Values from experiment

compound, source, standard entropy [cal/(mol K)]
"BiI3 (AsI3 type, 298 K)", lab-measured, 53.7
NaCl (298 K), lab-measured, 17.2
Er (298.15 K), lab-measured, 17.52
Sc2S3 (298 K), lab-measured, 29.5
Cr5Si3 (298 K), lab-measured, 43.42
Li2O (298 K), lab-measured, 9.1
BaI2 (298.15 K), lab-measured, 40.9
"Cu2S (II, 298 K)", lab-measured, 28.9
"As (grey metal, 298 K)", lab-measured, 8.4
"ZrC (nonstoichiometric compound, 298 K)", lab-measured, 8.5
Re (298 K), lab-measured, 8.73
CdCO3 (298 K), lab-measured, 25.2
Li2S (298 K), lab-measured, 15
"ZrF4 (α, 298 K)", lab-measured, 25.024
"UN (Fm-3m, NaCl type, 298 K)", lab-measured, 14.87
CaCl2 (298 K), lab-measured, 25